Laboratory data

Measurements on Ti (polycrystal, commercially pure, 293 to 373 K) yield a thermal conductivity of 16 W/(m K).

Measurements on P (cubic, 298 K) yield a thermal conductivity of 0.2 W/(m K).

By experiment, one obtains for U (Cmcm, α, 300 K) a thermal conductivity of 27.6 W/(m K).

Measurements on Cu0.706Zn0.294 (cartridge brass, 70/30 by weight, 400 K) yield a thermal conductivity of 137 W/(m K).

By experiment, one obtains for Pb10(VO4)6I2 (ceramic, apatite, hot-pressed, 82% dense, 298 K) a thermal conductivity of 0.65 W/(m K).

By experiment, one obtains for MgO (773 K) a thermal conductivity of 13.9 W/(m K).

Measurements on Sn (normal state, typical, depends on purity, 0.8 K) yield a thermal conductivity of 6000 W/(m K).

Measurements on LiYb0.05Y0.95F4 (along a, 298 K) yield a thermal conductivity of 4.1 W/(m K).